Experimental results

In the laboratory, MgBaF4 (orthorhombic, Hill average of measured single-crystal constants, 293 K) shows a transverse speed of sound of 2.704 km/s.